Experimental results

compound, source, superconducting temperature [K]
"CeCu2Si2 (approximate, sample dependent)", measured, 0.5
In, measured, 3.408